Experiments find that CuAl2 has a melting point of 595 °C.
Experiments find that FeAs2 has a melting point of 990 °C.
Experiments find that LiNbO3 (Li-deficient) has a melting point of 1260 °C.
Experiments find that Cu2Sn4S9 (cubic, incongruent) has a melting point of 670 °C.
Experiments find that Cr3C2 (orthorhombic) has a melting point of 1810 °C.
Experiments find that HfC has a melting point of 3890 °C.
Experiment gives SiO2 a melting point of 1713 °C.
Experiment gives Mo (>99% pure) a melting point of 2610 °C.
Experiments find that RbTiCl3 has a melting point of 852 °C.
Experiments find that KWCl6 has a melting point of 406 °C.
Experiments find that Cd3Sb2 (monoclinic) has a melting point of 421 °C.
Experiments find that Cl2 (solid) has a melting point of -100.7 °C.